MnO2 (P63/mmc, ε) by measurement -> unit cell a = 2.786 Å, c = 4.412 Å
KNbO3 (Pm-3m, cubic perovskite, 753 K) by measurement -> unit cell a = 4.023 Å
SiO2 (fibrous silica) by measurement -> unit cell a = 4.7 Å, b = 5.2 Å, c = 8.4 Å
La6Ni6P17 (I-43m) by measurement -> unit cell a = 10.169 Å